Laboratory data

In the laboratory, Hg2GeO4 (Fddd, thenardite type, for Ge-O) shows a bond length of 1.8 Å.

In the laboratory, BrF2SbF6 (orthorhombic, terminal F in cation, for Br-F) shows a bond length of 1.7 Å.

In the laboratory, Ca3UO6 (P21, monoclinic, shortest U-O bond, for U-O) shows a bond length of 2 Å.

In the laboratory, MgO (Fm-3m, rocksalt, for Mg-O) shows a bond length of 2.1 Å.

In the laboratory, Ba2NiF6 (tetragonal, shorter of two Ni-F distances, for Ni-F) shows a bond length of 2 Å.

In the laboratory, MgCr2O4 (Fd-3m, spinel, tetrahedral site, for Mg-O) shows a bond length of 2 Å.

According to lab measurements, PuH2 (Fm-3m, CaF2 type, for Pu-H) has a bond length of 2.3 Å.

According to lab measurements, U(Co0.75Cu0.25)2Ge2 (I4/mmm, ThCr2Si2 type, for U-(Co,Cu)) has a bond length of 3.2 Å.